The bandgap in Cs2SnI2Cl2 amounts to 2.62 eV.

The valence and conduction bands of CsInSnS4 are separated by approximately 2.92 eV.